Laboratory data

Experiments find that AlN (ceramic, substrate ceramic, at 1 MHz) has a static permittivity of 8.8.
Experiments find that BiCo0.45Ti0.45Fe0.1O3 (ceramic, at 1 MHz, ball-milled 30 h, grain size about 250 nm, 298 K) has a static permittivity of 380.
Experiments find that La0.6667TiO3 (ceramic, at microwave frequency) has a static permittivity of 65.
Experiment gives CaF2 (298 K) a static permittivity of 7.
Experiments find that SiO2 (amorphous, fused silica, Corning 7940, at 1 kHz, 673 K) has a static permittivity of 4.1.
Experiments find that RbI has a static permittivity of 4.8.
Experiments find that Ba3Zn0.3Co0.7NbTaO9 (ceramic, perovskite, at microwave frequency, over 95.5% dense) has a static permittivity of 34.
Experiments find that SrGa2O4 (ceramic, at microwave frequency, sintered at 1275 C) has a static permittivity of 9.2.